As measured, Cd (hcp, for Cd) is found to have a diffusion prefactor D0 of 0.05 cm²/s.